Measured properties

formula	superconducting temperature (lab-measured) [K]
B0.27C0.73 (amorphous, film, Q-carbon, 27% B, laser melted and quenched)	55
YBa2Cu3O7 (orthorhombic 1-2-3, approximate value, oxygen content nominally near 7)	90
Ta33.5Y11.055Mo22.445Hf11Zr11Ti11 (Im-3m, bcc, arc-melted, nominal composition)	3.5
C (8.4e+21 carriers per cm³, diamond, heavily boron-doped, p-type)	11.4
Nb3Sn (Pm-3n, film, A15, onset, 350 nm bronze-route layer, annealed after bronze removal, 0.5 at.% Cu)	17.6
Y0.9Ru0.1C1.35 (A2C3 structure, cubic)	11.2
Na0.25K0.45Ba3Bi4O12 (Im-3m, A-site ordered double perovskite, approximate)	27
YBa2Cu3O7 (orthorhombic, maximum Tc)	93
Mo3Al2C (P4132, polycrystal, β-Mn type)	9
Nb3Ge (Pm-3n, film, A15)	24
Tl2Ba2CaCu2O8 (I4/mmm, Tl-2212, tetragonal I4/mmm)	110
Zn1.1Mo6.6S8 (R-3, Chevrel)	3.6